Laboratory data

CsCl (for Cs) | experimental | vacancy migration energy 60 kJ/mol
SrFeO3 (oxygen-deficient, activation energy of vacancy diffusion, for O) | experimental | vacancy migration energy 79 kJ/mol